Laboratory data

formula, source, Schottky barrier for electrons [eV]
"Si (n-type, low doping, with NiSi)", lab-measured, 0.67
"GaN (recessed anode on AlGaN/GaN diode, metal contacts GaN channel sidewall, with Ni, 298 K)", lab-measured, 0.98
"GaAs (vacuum-cleaved surface, with Cu, 298 K)", lab-measured, 0.82
"GaAs ((-1-1-1) face, n-type, chemically etched surface, with Ni, 300 K)", lab-measured, 0.9
"Ta2O5 (film, plasma-anodized film, with Ta)", lab-measured, 1.1
"GaAs (n-type, before PtAs2 forms at interface, with Pt, 298 K)", lab-measured, 0.84
"SiC (P63mc, 4H, Si-face, monolayer graphene contact, low-energy e-beam irradiation, with C)", lab-measured, 0.56
"In0.1Ga0.9N (film, 6e+17 carriers per cm³, n-type, Ir/Au bilayer contact, annealed at 500 C, with Ir)", lab-measured, 0.93
"Si ((100) face, n-type, approximate value, with PtSi)", lab-measured, 0.9
"Si ((111) face, n-type, with Al)", lab-measured, 0.72
"In0.46Ga0.54P (film, zero bias, interface layer present, with In, 300 K)", lab-measured, 0.61
"Mg(OH)2 (film, passive film grown on the metal, in electrolyte, with Mg)", lab-measured, 2.1
"GaAs (tungsten nitride WNx MESFET gate, 298 K)", lab-measured, 0.65
"GaAs (n-type, highest reported value, with Ir, 300 K)", lab-measured, 0.91
"SiC ((0001) face, 1e+16 carriers per cm³, 6H, n-type, as-deposited epitaxial Ti contact, with Ti)", lab-measured, 0.88
"Si (n-type, with Ti)", lab-measured, 0.48